Experimental results

composition, source, density [g/cm³]
FeS (troilite), lab-measured, 4.8
"Mg2FeAl2(SiO4)3 (Ia-3d, garnet (rhodolite), natural gem, approximate composition)", lab-measured, 3.84
"Pb2U5O17(H2O)4 (curite, calculated from cell and ideal formula)", lab-measured, 7.12
"ZrO2 (P21/c, baddeleyite, natural crystal, 98.9 wt% ZrO2)", lab-measured, 5.72
PuB2 (hexagonal), lab-measured, 12.47
"SiO2 (amorphous, vitreous silica, transparent, bubble-free)", lab-measured, 2.2
"Ni3(CO3)(OH)4(H2O)4 (zaratite, natural mineral specimen)", lab-measured, 2.649
CaTiSiO5 (sphene), lab-measured, 3.523
"K2SO4 (orthorhombic, 298 K)", lab-measured, 2.66
"S (lower of two allotrope values, 293 K)", lab-measured, 2
KClO3 (312 K), lab-measured, 2.326
"FeTiO3 (R-3, ilmenite, 298 K)", lab-measured, 4.79
B4H10 (solid), lab-measured, 0.7
PbCrO4 (specific gravity relative to water), lab-measured, 6.1
I2 (printed as specific gravity), lab-measured, 4.93
"Rh50Al44Cu6 (Pm-3m, CsCl-type B2)", lab-measured, 8.4
"SiO2 (cristobalite, specific gravity)", lab-measured, 2.32
"Co2SiO4 (Imma, β, wadsleyite type, X-ray density)", lab-measured, 5.044
Pt0.823Ru0.177, lab-measured, 19.8
"PuI3 (Cmcm, orthorhombic, PuBr3 type)", lab-measured, 6.9
CaTm2S4 (orthorhombic), lab-measured, 5.25
"Se (alpha monoclinic, 298 K)", lab-measured, 4.39
ZnF2(H2O)4 (298 K), lab-measured, 2.3
"S (β, monoclinic)", lab-measured, 1.957
NiP3, lab-measured, 4.19
HfO2 (cubic), lab-measured, 10.43
SiO2 (high quartz), lab-measured, 2.51
Na4ZrSi6O16(H2O)2 (terskite), lab-measured, 2.71
"CaWO4 (I41/a, scheelite, specific gravity of mineral)", lab-measured, 6.11
"ZnS (F-43m, zincblende, theoretical (fully dense))", lab-measured, 4.08
"Sr2(BN2)Cl (orthorhombic, X-ray density)", lab-measured, 3.501
RbBr (face-centred cubic), lab-measured, 3.35